Experimental results

- Bi0.665Dy0.035Pb0.3Fe0.85Nb0.15O3 (R3c, ceramic, rhombohedrally distorted perovskite, non-collinear, very small ferromagnetic component): magnetic order (measured) antiferromagnetic
- Au2Mn (body-centred tetragonal): magnetic order (measured) antiferromagnetic